Laboratory data

- Fe1.7Mg0.3Al4Si2O10(OH)4 (chloritoid, relative to Fe; octahedral Fe3+, for Fe, 298 K): isomer shift (experimental) 0.29 mm/s
- Fe3O4 (powder, spinel, relative to alpha-Fe at room temperature, octahedral B site, magnetic component, for Fe, 298 K): isomer shift (experimental) 0.65 mm/s
- Fe (against Pt(Co) source at 298 K, for Fe, 298 K): isomer shift (experimental) -0.347 mm/s
- RbSbCl6 (relative to 121Sb in SnO2, for Sb, 80 K): isomer shift (experimental) -2.3 mm/s
- TeBr2 (relative to 125I/Cu source, for Te, 80 K): isomer shift (experimental) 0.6 mm/s
- FeBr3 (relative to iron metal at room temperature, for Fe, 77 K): isomer shift (experimental) 0.55 mm/s
- FeZnF5(H2O)7 (relative to Fe metal, for Fe, 80 K): isomer shift (experimental) 0.53 mm/s
- Fe3O4 (against chromium source; A sites, for Fe, 300 K): isomer shift (experimental) 0.46 mm/s
- UCu5Sn (powder, relative to BaSnO3 source, for Sn, 78 K): isomer shift (experimental) 1.57 mm/s
- V2O3.02 (polycrystal, relative to iron metal, 57Fe-doped sample, for Fe, 4.2 K): isomer shift (experimental) 0.63 mm/s
- K3FeF6 (against metallic iron, for Fe, 298 K): isomer shift (experimental) 0.42 mm/s
- Dy2Fe23B3 (relative to alpha-Fe, 16c site, sample listed as amorphous, for Fe, 298 K): isomer shift (experimental) 0.038 mm/s